Laboratory data

- Nb4AlC3 (P63/mmc, ceramic, Ti4AlN3 type, total, from linear fit to data, 298 K): thermal conductivity (measured) 13.5 W/(m K)